Measured properties

composition & method & refractive index \\
\hline
Pb2(SO4)O (at 589 nm, lanarkite, monoclinic, mineral data, least principal value) & experiment & 1.928 \\
Ca2B6O11(H2O)7 (P-1, at 589 nm, meyerhofferite, least principal value) & experiment & 1.5 \\